- AgBr (250 K): thermal conductivity (experimental) 1.11 W/(m K)
- Pu0.965Ga0.035 (δ, 773 K): thermal conductivity (experimental) 20.74 W/(m K)
- HfN (film, CVD coating on cemented carbide): thermal conductivity (experimental) 12.6 W/(m K)
- Pb (373 K): thermal conductivity (experimental) 34.35 W/(m K)
- Rh (100 K): thermal conductivity (experimental) 190 W/(m K)
- Al (99.5% purity): thermal conductivity (experimental) 222 W/(m K)
- Si (bulk, approximate value, 300 K): thermal conductivity (experimental) 150 W/(m K)
- Al2O3 (ceramic, dense-sintered, 1273 K): thermal conductivity (experimental) 5.02 W/(m K)
- Al2O3 (R-3c, ruby, ruby, 0.05 wt% Cr, 273 K): thermal conductivity (experimental) 46 W/(m K)
- Ge (n-type doped, substrate measured beneath Ge:Mn film, 280 K): thermal conductivity (experimental) 70.1 W/(m K)
- NH4Al(SO4)2(H2O)12: thermal conductivity (experimental) 0.55 W/(m K)
- Nd (α, dhcp, 298 K): thermal conductivity (experimental) 16.5 W/(m K)
- ThO2 (773 K): thermal conductivity (experimental) 5 W/(m K)
- Sn (superconducting state, typical, depends on purity, 1 K): thermal conductivity (experimental) 150 W/(m K)
- Sn (I41/amd, β, 473 K): thermal conductivity (experimental) 56.5 W/(m K)
- ZrO2: thermal conductivity (experimental) 1.8 W/(m K)
- Ag0.798Pd0.202: thermal conductivity (experimental) 90 W/(m K)
- AlN (ceramic, sintered with Ca-Y fluoride additive, 1650 C, 6 h): thermal conductivity (experimental) 208 W/(m K)
- ZrO2 (at theoretical density, 373 K): thermal conductivity (experimental) 1.95 W/(m K)
- Zr (673 K): thermal conductivity (experimental) 19.89 W/(m K)
- UN (1273 K): thermal conductivity (experimental) 15 W/(m K)
- SiC (ceramic, sintered and post-HIPed, 98-99% SiC, zero porosity, guideline value, 873 K): thermal conductivity (experimental) 55 W/(m K)
- GaN (hexagonal): thermal conductivity (experimental) 210 W/(m K)
- BeO (1273 K): thermal conductivity (experimental) 20.8 W/(m K)